| compound | heat of adsorption [kJ/mol], experimental |
|---|---|
| Pd ((111) face, for H2) | 86.9 |
| Cu (metal-H bond energy, relative to free H atom, for H, 298 K) | 243 |
| Fe3O4 ((111) face, for CO) | 88.1 |
| Fe2O3 (film, (0001) face, α, desorption energy, main chemisorbed ethylbenzene species, for C8H10) | 64 |